Task: give the experimental result for BaTiO3 (film, polycrystalline MOD film, 0.2 um grain size, 298 K).
Answer: spontaneous polarisation 3.1 μC/cm²

Q: What spontaneous polarisation has been measured for PbTi0.45Zr0.55O3 (ceramic)?
A: 30 μC/cm².

Task: give the experimental result for BaTiO3 (rhombohedral perovskite, sample possibly not fully detwinned).
Answer: spontaneous polarisation 33 μC/cm²

Task: give the experimental result for NaH3(SeO3)2 (γ).
Answer: spontaneous polarisation 3.1 μC/cm²

Task: give the experimental result for RbFe(MoO4)2 (P-3m1, approximate maximum, spin-spiral induced).
Answer: spontaneous polarisation 0.0005 μC/cm²

Q: What spontaneous polarisation has been measured for LiNbO3 (C3v, along c)?
A: 71 μC/cm².